Laboratory data

By experiment, one obtains for Si (with SiO2, SiO2's edge is higher, 298 K) a size of the conduction band offset of 3.25 eV.
Measurements on Si ((100) face, conventional thermal oxide, assuming tunnelling mass 0.42, with SiO2, SiO2's edge is higher) yield a size of the conduction band offset of 3.2 eV.
Measurements on Si (amorphous, film, both layers hydrogenated (a-Si:H/a-Si3N4:H), with Si3N4, Si3N4's edge is higher) yield a size of the conduction band offset of 2.2 eV.
Measurements on SiO2 (amorphous, film, from tunnelling through Ta2O5/SiO2 stack on silicon, positive gate bias, with Si, SiO2's edge is higher) yield a size of the conduction band offset of 3 eV.